Experimental results

According to lab measurements, Zr0.43Al0.57O1.715 (amorphous, true density, chemically synthesized and calcined material) has a density of 3.4 g/cm³.
According to lab measurements, Ga2S3 (α, monoclinic) has a density of 3.74 g/cm³.
According to lab measurements, CaMgAsO4F (Cc, tilasite) has a density of 3.77 g/cm³.
In the laboratory, Eu0.87B6 (metal-deficient limit of homogeneity range) shows a density of 4.38 g/cm³.